Values from experiment

NaAlSi3O8 (high-temperature albite) | experimental | density 2.62 g/cm³
Mg3(PO4)2(H2O)8 (P21/c, bobierrite, calculated from X-ray cell) | experimental | density 2.17 g/cm³
As4S3 (Pnma, α-dimorphite, directly measured density) | experimental | density 3.55 g/cm³
Na2Se (Fm-3m, CaF2 type) | experimental | density 2.58 g/cm³
KTi2B(PO4)4(H2O) (tetragonal, calculated from X-ray cell) | experimental | density 2.765 g/cm³
WAl5 (δ, hexagonal) | experimental | density 5.71 g/cm³
V (printed as specific gravity) | experimental | density 6 g/cm³
Ta3B4 (δ, orthorhombic, theoretical density) | experimental | density 13.6 g/cm³